- Al2O3 (ceramic, fully dense): Young's modulus (experimental) 380 GPa
- Ta (bcc, low-oxygen end of the oxygen solid solution): Young's modulus (experimental) 177 GPa
- Nb2SnC (polycrystal, 92-94 vol% single-phase, fully dense): Young's modulus (experimental) 216 GPa
- Cd (P63/mmc, hcp (A3)): Young's modulus (experimental) 62 GPa